Si (at 269.5 nm) by measurement -> refractive index 1.988
Na3SO4OH (at 589 nm, greatest principal value) by measurement -> refractive index 1.477
Na2Fe2Al(PO4)3 (at 589 nm, least principal value) by measurement -> refractive index 1.688
Na (film, at 404.7 nm, vacuum deposited) by measurement -> refractive index 0.048